Reported measurements

By experiment, one obtains for CaCO3 (Pnma, aragonite, assessed for consistency with phase equilibria, 298 K) a standard entropy of 88 J/(mol K). By experiment, one obtains for FeCl2 (298 K) a standard entropy of 118 J/(mol K). By experiment, one obtains for BeSO4(H2O)2 (298 K) a standard entropy of 175 J/(mol K). By experiment, one obtains for Bi (rhomb, 298 K) a standard entropy of 57 J/(mol K).